Values from experiment

## Nd5Fe2B6 (rhombohedral)
Lab-measured results
Curie temperature: 64 K

## CoFe2O4 (Fd-3m, inverse spinel)
Lab-measured results
Curie temperature: 790 K

## Sm2Fe17N3 (nitrogen content approximately 3)
Lab-measured results
Curie temperature: 747 K

## SmFe2H4 (nominal hydrogen content)
Lab-measured results
Curie temperature: 333 K

## Mn1.77Sn (P63/mmc, Ni2In type)
Lab-measured results
Curie temperature: 263 K

## CoCr2O4 (spinel)
Lab-measured results
Curie temperature: 98 K

## UP0.4S0.6 (approximate)
Lab-measured results
Curie temperature: 159 K

## Ni (bulk value)
Lab-measured results
Curie temperature: 631 K

## La0.67Sr0.33MnO3 (film, annealed in flowing oxygen at 850 C, approximate value)
Lab-measured results
Curie temperature: 350 K

## Er (polycrystal, hcp, coarse-grained, transition from modulated to helical ferromagnetic structure)
Lab-measured results
Curie temperature: 19 K

## Gd0.9Sc0.1
Lab-measured results
Curie temperature: 251 K

## Na2NiCoF7 (weberite type)
Lab-measured results
Curie temperature: 126 K